Some typical values of the band-gap energy are 1.32 eV for bismuth selenide iodide, 0.23 eV for AgFeSe2, 1.49 eV for Nb3Se5Cl7 and 1.16 eV for germanium selenide.